Values from experiment

[measured] Ta2Co4O9 (powder): Néel temperature = 20.6 K
[measured] ErNi2B2C (I4/mmm, LuNi2B2C type): Néel temperature = 6.8 K
[measured] LuMnO3 (film, orthorhombic, strained 80 nm film, approximate): Néel temperature = 40 K
[measured] CoO (Fm-3m, NaCl type): Néel temperature = 293 K
[measured] TmSe0.32Te0.68: Néel temperature = 0.2 K
[measured] YbRh2(Si0.95Ge0.05)2 (nominal Ge content): Néel temperature = 0.02 K
[measured] Ce (cubic sites): Néel temperature = 12.5 K
[measured] GdCrO3: Néel temperature = 170 K
[measured] Eu (bcc, approximate): Néel temperature = 90 K
[measured] TbAl (orthorhombic): Néel temperature = 72 K
[measured] HoMnO3 (hexagonal, approximate): Néel temperature = 76 K
[measured] Sr2CoOsO6 (double perovskite, lower of two transitions, Co moments fully order, canted, approximate): Néel temperature = 67 K
[measured] CeAu2Ge2: Néel temperature = 16 K
[measured] Fe7Si8O22(OH)2 (grunerite, amphibole): Néel temperature = 45 K
[measured] UPt3 (weak small-moment antiferromagnetism, not seen by muSR): Néel temperature = 6 K
[measured] EuCr0.4Fe0.6O3: Néel temperature = 330 K
[measured] La2CuO4 (orthorhombic): Néel temperature = 300 K
[measured] Fe2SiO4 (Pnma, fayalite (olivine), approximate value): Néel temperature = 65 K
[measured] LaMnO3 (approximate, bulk, A-type antiferromagnet): Néel temperature = 140 K
[measured] Sm3Ga5O12 (ceramic, garnet, sintered sample): Néel temperature = 0.921 K
[measured] Sr2CuO2Cl2 (tetragonal): Néel temperature = 256 K
[measured] GdNi2B2C: Néel temperature = 20 K
[measured] BaCrF5 (P212121, orthorhombic): Néel temperature = 3.4 K
[measured] GdFeAsO (ZrCuSiAs type, Fe spin-density-wave ordering): Néel temperature = 133 K
[measured] PrBa2Cu3O6.93 (powder, Pr sublattice ordering): Néel temperature = 17 K
[measured] BaCu3V2O8(OH)2 (C2/m, vesignieite): Néel temperature = 9 K
[measured] TbMnO3 (Pnma, orthorhombic perovskite, onset of sinusoidal spin-density wave along b): Néel temperature = 41 K
[measured] FeO: Néel temperature = 186 K
[measured] Sm (lower transition, cubic sites order): Néel temperature = 13.8 K
[measured] CrS (monoclinic, NiAs-related): Néel temperature = 460 K
[measured] Gd0.5Er0.5CrO3 (Cr sublattice ordering, canted antiferromagnet, 100 Oe): Néel temperature = 144.28 K
[measured] Ca2Fe2O5 (Pnma, powder, brownmillerite): Néel temperature = 725 K